Values from experiment

PrZn (congruent) | experimental | melting point 882 °C
H2O (ice, congruent) | experimental | melting point 0 °C
K3PuCl6 (congruent) | experimental | melting point 685 °C
CuO | experimental | melting point 1227 °C
RbF | experimental | melting point 785 °C
BaSi2O5 (orthorhombic) | experimental | melting point 1420 °C
CdNd2Se4 (I-43d, Th3P4 type) | experimental | melting point 1467 °C
Cs3CeF6 | experimental | melting point 938 °C
W (Im-3m, bcc) | experimental | melting point 3390 °C
CdTe (cubic) | experimental | melting point 1098 °C
SO3 (asbestos-like, unstable) | experimental | melting point 32.5 °C
(NH4)2Ce(NO3)5(H2O)4 | experimental | melting point 74 °C